Values from experiment

In the laboratory, Mn3(PO4)2(OH)2(H2O)4 (P21, bermanite, calculated from X-ray cell) shows a density of 2.84 g/cm³.

According to lab measurements, FeCl3 (R-3, molysite, measured specific gravity) has a density of 2.9 g/cm³.